Laboratory data

UN (Type I) by measurement -> magnetic order antiferromagnetic
CoMn2O4 (very weak spontaneous magnetisation, 4.2 K) by measurement -> magnetic order ferrimagnetic
Mn1.8Cr0.4Ti0.8O4 (Fd-3m, spinel) by measurement -> magnetic order ferrimagnetic
BiMnO3 (film, strained epitaxial film on SrTiO3) by measurement -> magnetic order ferromagnetic
YMnO3 (orthorhombic, helical) by measurement -> magnetic order antiferromagnetic
SrFeO3 (Pm-3m, cubic perovskite) by measurement -> magnetic order antiferromagnetic
Ca3Cu3(PO4)4 (order between ferrimagnetic chains) by measurement -> magnetic order ferromagnetic
YMnSi (P4/nmm, PbFCl type, sample synthesized at 1000 C) by measurement -> magnetic order ferromagnetic